BeAl2O4 (chrysoberyl, specific gravity, natural gem) | measured | density 3.73 g/cm³
Mg2Si (Fm-3m, fluorite, calculated from lattice constant) | measured | density 1.95 g/cm³
NaI (initial density of shock-compression sample) | measured | density 3.67 g/cm³
CrBr3(H2O)6 ([Cr(H2O)4Br2]Br.2H2O isomer) | measured | density 2.49 g/cm³
K6Gd4(SO4)9(H2O)8 (C2/c, monoclinic, 298 K) | measured | density 3.25 g/cm³
Na2Mg(SO4)2(H2O)4 (bloedite) | measured | density 2.25 g/cm³
NaBrO3 (290.7 K) | measured | density 3.34 g/cm³
RhGe (Pnma, orthorhombic) | measured | density 9.7 g/cm³